Measured properties

## InSb (low concentration limit, for Hg)
Measured results
activation energy of diffusion: 1.17 eV

## NiAl2O4 (spinel, for Cr)
Measured results
activation energy of diffusion: 2.17 eV

## Ta (bcc, below -75 C, small D concentration, for D)
Measured results
activation energy of diffusion: 0.039 eV

## Si (approximate value, for Si)
Measured results
activation energy of diffusion: 4.7 eV